formula & method & interstitial migration energy [kJ/mol] \\
\hline
In2O3 (for O) & experiment & 166 \\
AgCl (for Ag) & experiment & 13 \\